| compound | unit cell, measured |
|---|---|
| CO (P213, α) | a = 5.65 Å |
| Ta0.20W0.80 (Im-3m, A2 (bcc)) | a = 3.19 Å |
| FeS2 (powder, cubic, 301 K) | a = 5.42 Å |
| Au (fcc, 298 K) | a = 4.07 Å |
| CdAl2S4 (I-4, defect chalcopyrite, 298 K) | a = 5.55 Å, c = 10.3 Å |
| GaPrTe3 (hexagonal) | a = 10.52 Å, c = 6.45 Å |
| Pb2CoTeO6 (tetragonal) | a = 5.66 Å, c = 8 Å |
| NbH1.01 (powder, cubic, milled in hydrogen) | a = 3.44 Å |
| La(Mg0.5Ru0.5)O3 (perovskite type) | a = 7.91 Å |
| SiO2 (β-cristobalite, cubic) | a = 7.12 Å |
| WO3 (tetragonal, distorted ReO3 type, high-temperature form, stable above roughly 700-750 C) | a = 5.25 Å, c = 3.92 Å |
| Hg3S2I2 (orthorhombic) | c = 9.46 Å |
| ZrGa2 (ZrGa2 type) | a = 12.89 Å, b = 3.99 Å, c = 4.12 Å |
| CsAlSi2O6 (cubic) | a = 13.7 Å |
| CdO (cubic, 300 K) | a = 4.69 Å |
| Co2NbAl (Heusler) | a = 5.93 Å |
| Co2Zr0.85Al1.15 (Fm-3m, polycrystal, L21 Heusler) | a = 6.07 Å |
| ZrN (Fm-3m, B1) | a = 4.58 Å |
| Y3Al5O12 (Ia-3d, garnet, Ce-doped commercial phosphor SDL 4000) | a = 12.01 Å |
| TiAu4 (I4/m, NiMo4 type) | a = 6.49 Å |
| HgBa2Ca2Cu3O8 (P4/mmm) | a = 3.84 Å, c = 15.83 Å |
| SrSnO3 (perovskite, cubic or pseudocubic cell) | a = 4.04 Å |
| La1.775Sr0.225CuO4 (I4/mmm) | a = 3.77 Å, b = 3.77 Å, c = 13.25 Å |
| Tl4GeS4 (monoclinic) | c = 7.59 Å |
| VOCl (orthorhombic) | a = 3.78 Å, b = 3.3 Å, c = 7.91 Å |
| HoNa3(P3O9)2(H2O)9 (R-3c) | a = 30.95 Å, c = 12.9 Å |
| KAlSiO4 (kaliophilite (synthetic), 298 K) | a = 5.18 Å, c = 8.56 Å |
| CeO2 (cerianite) | a = 5.41 Å |
| CsCaBr3 (powder, slightly distorted perovskite) | a = 5.78 Å, c = 5.72 Å |
| Tl1.1Ba2Ca0.9Cu2.1O7.1 (P4/mmm, tetragonal Tl-1212) | a = 3.85 Å, c = 12.73 Å |
| Ag2HgSnS4 (orthorhombic) | a = 8.21 Å |
| Pd0.971Ti0.029 (Fm-3m, fcc) | a = 3.89 Å |